## ZnS
Lab-measured results
electron mass: 0.25 m_e

## Sn (α (cubic))
Lab-measured results
electron mass: 0.02 m_e

## CuI (cubic (Td))
Lab-measured results
electron mass: 0.3 m_e

## InN (P63mc, wurtzite, at band edge)
Lab-measured results
electron mass: 0.07 m_e

## InAs (F-43m, sphalerite, 250 K)
Lab-measured results
electron mass: 0.0219 m_e

## InSb (band-edge mass, accepted value)
Lab-measured results
electron mass: 0.0136 m_e

## GaN (P63mc, wurtzite, average mass)
Lab-measured results
electron mass: 0.236 m_e

## InSb
Lab-measured results
electron mass: 0.015 m_e

## Ge (band curvature mass of one valley, transverse, 298 K)
Lab-measured results
electron mass: 0.0815 m_e

## GaN (P63mc, wurtzite, density-of-states, 300 K)
Lab-measured results
electron mass: 0.19 m_e

## InSb
Lab-measured results
electron mass: 0.0137 m_e

## Mg2Pb (Fm-3m)
Lab-measured results
electron mass: 0.04 m_e

## Ga2O3 (C2/m, β, isotropic average, n-type)
Lab-measured results
electron mass: 0.28 m_e

## ZnS (polaron mass)
Lab-measured results
electron mass: 0.22 m_e

## Ge (cubic, transverse)
Lab-measured results
electron mass: 0.082 m_e

## GaAs (F-43m, zincblende, conductivity, 300 K)
Lab-measured results
electron mass: 0.063 m_e

## Pb0.865Sn0.135Te (Fm-3m, NaCl structure, L-point valley, band-edge mass, longitudinal)
Lab-measured results
electron mass: 0.175 m_e

## Cd3As2 (lightly doped, 300 K)
Lab-measured results
electron mass: 0.05 m_e

## SiC (6H, average perpendicular to c, in the basal plane, 300 K)
Lab-measured results
electron mass: 0.42 m_e

## TlSe (I4/mcm, tetragonal, density-of-states)
Lab-measured results
electron mass: 0.3 m_e

## AgBr (Fm-3m, NaCl structure, polaron mass)
Lab-measured results
electron mass: 0.29 m_e

## CdS (density-of-states, 298 K)
Lab-measured results
electron mass: 0.21 m_e

## Ti0.97Nb0.03O2 (I41/amd, film, anatase, Drude fit, degenerately Nb-doped, epitaxial (012) film, along a)
Lab-measured results
electron mass: 0.6 m_e

## GaN (P63mc, film, 1e+19 carriers per cm³, α, n-type, Si-doped, carrier density from Hall effect, along c)
Lab-measured results
electron mass: 0.228 m_e

## PbTe (Fm-3m, rocksalt, L valley, transverse, 300 K)
Lab-measured results
electron mass: 0.02 m_e

## Ge (density-of-states, including four valleys)
Lab-measured results
electron mass: 0.56 m_e

## Si (longitudinal)
Lab-measured results
electron mass: 0.915 m_e

## InSb (bare band mass, polaron enhancement excluded)
Lab-measured results
electron mass: 0.014 m_e

## InP (zone-centre band edge, estimated for 0 K, 0 K)
Lab-measured results
electron mass: 0.077 m_e

## Hg0.69Cd0.31Te (1e+18 carriers per cm³, at Fermi level, degenerate n-type, 300 K)
Lab-measured results
electron mass: 0.037 m_e

## Ge (longitudinal, 298 K)
Lab-measured results
electron mass: 1.588 m_e

## Ge (<111> valleys, longitudinal)
Lab-measured results
electron mass: 1.58 m_e